Cd3(As0.3P0.7)2 (1.3e+18 carriers per cm³, density-of-states, at the Fermi level, not band bottom, 300 K) | measured | electron mass 0.041 m_e
Bi2Te3 (R-3m, pocket principal axis m3) | measured | electron mass 0.081 m_e